Laboratory data

- SiC (β, cubic, theoretical): density (experimental) 3.2 g/cm³
- Nb2N (hexagonal): density (experimental) 8.3 g/cm³
- Nb2C (P63/mmc, L'3 type): density (experimental) 7.8 g/cm³
- KAl3Si3O10(OH)2 (muscovite, approximate, natural mineral): density (experimental) 2.9 g/cm³
- Cu2SnS3 (cubic, experimental, not X-ray): density (experimental) 4.7 g/cm³
- MgAl2O4 (spinel, specific gravity): density (experimental) 3.6 g/cm³
- Ca (Fm-3m, fcc, 293 K): density (experimental) 1.5 g/cm³
- BaYSi4N7 (P63mc, powder, from X-ray cell): density (experimental) 4.6 g/cm³
- BaSi2 (P-3m1, high-pressure form, EuGe2 type): density (experimental) 4.3 g/cm³
- Mg4Si6O15(OH)2(H2O)6 (sepiolite): density (experimental) 2.3 g/cm³
- Li3Sb (290 K): density (experimental) 3.2 g/cm³
- Sb0.508Sn0.492: density (experimental) 6.9 g/cm³